Reported measurements

Q: What vacancy migration energy has been measured for ThO2 (ceramic, fluorite, CaO-doped, independent of CaO content, for O)?
A: 26 kcal/mol.

Task: give the experimental result for KBr (for Br).
Answer: vacancy migration energy 21 kcal/mol

Q: What vacancy migration energy has been measured for NaBr (cation vacancy, for Na)?
A: 20 kcal/mol.

Task: give the experimental result for CaF2 (from ionic conductivity, near 600 C, for F, 873 K).
Answer: vacancy migration energy 12 kcal/mol

Task: give the experimental result for Pt.
Answer: vacancy migration energy 32 kcal/mol

Task: give the experimental result for Au (approximate value).
Answer: vacancy migration energy 19.5 kcal/mol

Task: give the experimental result for MgO (anion vacancy, for O).
Answer: vacancy migration energy 62 kcal/mol

Task: give the experimental result for PbCl2 (anion vacancy, for Cl).
Answer: vacancy migration energy 8 kcal/mol

Task: give the experimental result for LiCl (for Li).
Answer: vacancy migration energy 9 kcal/mol

Q: What vacancy migration energy has been measured for CsCl (for Cs)?
A: 14 kcal/mol.

Task: give the experimental result for NaCl (for Cl).
Answer: vacancy migration energy 23 kcal/mol